K0.5Na0.5NbO3 (ceramic, orthorhombic perovskite, poled at 4-5 kV/mm, 180-200 C, 298 K) by measurement -> piezoelectric coefficient d33 105 pC/N